In the laboratory, In0.95Pb0.05 shows a superconducting temperature of 3.7 K.
According to lab measurements, YBa2Cu3O6.51 has a superconducting temperature of 45 K.
In the laboratory, Tl2Ba2Ca2Cu3O10 shows a superconducting temperature of 109 K.
According to lab measurements, TaC (Fm-3m, NaCl type) has a superconducting temperature of 10.2 K.
According to lab measurements, La3Ga (Cu3Au type) has a superconducting temperature of 5.84 K.
According to lab measurements, Cu2Mo6Se8 (hR15 (Mo6PbS8)) has a superconducting temperature of 5.9 K.
In the laboratory, Y0.1667Sm0.1667Eu0.1667Dy0.1667Ho0.1667Yb0.1667Ba2Cu3O7 (polycrystal, oxygen content 7-δ, nominal composition) shows a superconducting temperature of 92 K.
According to lab measurements, Bi2Sr2CaCu2O8 (oxygen content unspecified (Oy), self-flux grown) has a superconducting temperature of 85 K.
According to lab measurements, YBa2(Cu0.93Zn0.07)3O7 (ceramic) has a superconducting temperature of 20 K.
In the laboratory, Tl2Ba2CuO6 (I4/mmm, ceramic, Tl-2201, tetragonal, oxygen content not fixed at 6; annealed at 873 K in N2 and quenched) shows a superconducting temperature of 85 K.
According to lab measurements, MoC (highest reported) has a superconducting temperature of 14.3 K.
In the laboratory, GeNb2 shows a superconducting temperature of 1.9 K.
According to lab measurements, Mo29Re27Ru36Pd4Pt4C44 (fcc) has a superconducting temperature of 2.72 K.
In the laboratory, Nb (film, rf sputtered, 100 nm thick, resistivity ratio 2.83) shows a superconducting temperature of 8.8 K.
In the laboratory, Mo0.219Re0.192Ru0.201Rh0.196Pt0.191 (hcp) shows a superconducting temperature of 0.82 K.
In the laboratory, DyNi2B2C (approximate) shows a superconducting temperature of 6 K.
According to lab measurements, TlBa2CaCu2O7 has a superconducting temperature of 91 K.
According to lab measurements, PbMo6S8 (film, sputtered film) has a superconducting temperature of 11.5 K.
According to lab measurements, La1.8Sr0.2CuO4 has a superconducting temperature of 40 K.
According to lab measurements, Tl2Ba2CaCu2O8 (2212) has a superconducting temperature of 109 K.
In the laboratory, Nb3Rh shows a superconducting temperature of 2.64 K.
According to lab measurements, NbO (NaCl type with ordered vacancies, broad transition) has a superconducting temperature of 1.25 K.
According to lab measurements, V3Si (amorphous, amorphous or highly disordered) has a superconducting temperature of 1.5 K.
In the laboratory, YBa2(Cu0.975Fe0.025)3O7 shows a superconducting temperature of 85 K.
In the laboratory, Bi1.8Pb0.26Sr2Ca2Cu3O10 (polycrystal) shows a superconducting temperature of 108 K.
According to lab measurements, LiTi2O4 has a superconducting temperature of 11 K.
In the laboratory, SnZr3 (Pm-3n, A15) shows a superconducting temperature of 0.92 K.
In the laboratory, Nb (zero-disorder value) shows a superconducting temperature of 9.22 K.
In the laboratory, Sc11.055Mo22.445Nb33.5Hf11Zr11Ti11 (Im-3m, bcc, arc-melted, nominal composition) shows a superconducting temperature of 4.4 K.
In the laboratory, Ta0.335Sc0.111Cr0.224Hf0.11Zr0.11Ti0.11 (Im-3m, bcc) shows a superconducting temperature of 4.4 K.
In the laboratory, YBa2Cu3O7 (oxygen-deficient triple perovskite) shows a superconducting temperature of 90 K.
According to lab measurements, NbN (film, approximate, reactively sputtered) has a superconducting temperature of 15.5 K.